Measured properties

Al (approximate) | experimental | bulk modulus 74.53 GPa
Al2SiO5 (P-1, kyanite, K' = 4) | experimental | bulk modulus 193 GPa
Al2O3 (R-3c, corundum) | experimental | bulk modulus 254.4 GPa
Fe3Al2Si3O12 (Ia-3d, garnet (almandite), isothermal, K0' set to 5.45, 298 K) | experimental | bulk modulus 168 GPa
Al2O3 | experimental | bulk modulus 255 GPa
Cr2GeC | experimental | bulk modulus 165 GPa
GaAs (from single-crystal elastic constants, 298 K) | experimental | bulk modulus 75.4 GPa
SrSe | experimental | bulk modulus 45 GPa
V (cubic, from single-crystal elastic constants, 175 K) | experimental | bulk modulus 156.1 GPa
Zn | experimental | bulk modulus 58 GPa
Na2CsC60 (P21/c, powder, monoclinic polymer, Murnaghan fit up to 8.25 GPa, 298 K) | experimental | bulk modulus 28 GPa
Si (polycrystal, isotropic aggregate average computed from measured single-crystal constants, 300 K) | experimental | bulk modulus 97.9 GPa
RbCl (from single-crystal elastic constants, 150 K) | experimental | bulk modulus 18.2 GPa
Fe2TiO4 (Fd-3m, spinel) | experimental | bulk modulus 147 GPa
NaAlSi2O6 (C2/c, jadeite, fitted with K' = 4.4) | experimental | bulk modulus 134 GPa
Ge (Fd-3m, diamond, 300 K) | experimental | bulk modulus 74 GPa
KAlSi3O8 (hollandite-I (liebermannite), K' = 4, 298 K) | experimental | bulk modulus 183 GPa
BN (cubic) | experimental | bulk modulus 369 GPa
Au (isothermal) | experimental | bulk modulus 171 GPa
Zn (polycrystal, hcp, 293 K) | experimental | bulk modulus 69.4 GPa
MnS2 (hauerite) | experimental | bulk modulus 76 GPa
Mg2SiO4 (Fd-3m, ringwoodite, adiabatic, hydrous with 2.80 wt% H2O, K' fixed at 5) | experimental | bulk modulus 149.4 GPa
AlPO4 (berlinite, adiabatic, 298 K) | experimental | bulk modulus 29.3 GPa
Eu2O3 | experimental | bulk modulus 147 GPa
Cu (Fm-3m, fcc, Birch-Murnaghan fit without a pressure-derivative term, data to 8 GPa, 300 K) | experimental | bulk modulus 140 GPa
CaFeSi2O6 (powder, hedenbergite, isothermal, pressure derivative assumed 4) | experimental | bulk modulus 119 GPa
Pd77.5Ag6Si16.5 (amorphous) | experimental | bulk modulus 164 GPa
ThSb (6-coordinated) | experimental | bulk modulus 84 GPa
MgSiO3 (Pnma, perovskite, isothermal, K0' = 4, 298 K) | experimental | bulk modulus 247 GPa
MgO (isothermal, isotropic average from single-crystal moduli, 200 K) | experimental | bulk modulus 163.5 GPa
Cu (298 K) | experimental | bulk modulus 123 GPa
CuCl | experimental | bulk modulus 39.3 GPa